Reported measurements

S (β) by measurement -> melting point 115 °C
K2S5 by measurement -> melting point 211 °C
ThN by measurement -> melting point 2800 °C
VF3 by measurement -> melting point 1400 °C
Pd3Be2 (incongruent) by measurement -> melting point 1170 °C
Y2S3 (cubic) by measurement -> melting point 1920 °C
CuBr2 (monoclinic) by measurement -> melting point 498 °C
FeTiO3 (ilmenite) by measurement -> melting point 1400 °C
Ho (hcp) by measurement -> melting point 1470 °C
Na2CrO4 by measurement -> melting point 792 °C
FeO (wüstite, approximate value) by measurement -> melting point 1370 °C
TeF6 (under 0.1088 MPa) by measurement -> melting point -38 °C
Cr (Im-3m, bcc) by measurement -> melting point 1920 °C
KCdCl3 by measurement -> melting point 428 °C
U (approximate) by measurement -> melting point 1130 °C
BeO by measurement -> melting point 2540 °C
Y2O3 (ceramic) by measurement -> melting point 2410 °C
UO2 (cubic) by measurement -> melting point 2800 °C
LaZn2 by measurement -> melting point 855 °C
ZrBe13 by measurement -> melting point 1900 °C
Mo2C (orthorhombic) by measurement -> melting point 2520 °C
Sb (on freezing, in graphite crucible) by measurement -> melting point 631 °C
Fe3Sb2 by measurement -> melting point 1010 °C
Th(BH4)4 by measurement -> melting point 203 °C